Measured properties

- Co (cubic, at dilute Cu solute in Co host, for Cu, 282 K): hyperfine field (lab-measured) 157.5 kOe
- Fe2MnSi (B site, for Fe, 77 K): hyperfine field (lab-measured) 220 kOe
- Co0.99Pt0.01 (hexagonal, Au from 197Pt decay in Co source, field negative, for Au): hyperfine field (lab-measured) 980 kOe
- K2FeF5(H2O) (C2/c, value at 0 K, for Fe, 0 K): hyperfine field (lab-measured) 520 kOe
- EuTe (151Eu, Eu2+, at liquid helium temperature, for Eu): hyperfine field (lab-measured) 255 kOe
- Fe2O3 (powder, haematite, minority phase in mixture, for Fe, 295 K): hyperfine field (lab-measured) 512 kOe
- GdFe2 (Fd-3m, polycrystal, MgCu2 type, Fe site 1, complex easy direction, for Fe, 80 K): hyperfine field (lab-measured) 238 kOe
- PrO2 (average field, broadened lines, for Pr, 4.2 K): hyperfine field (lab-measured) 850 kOe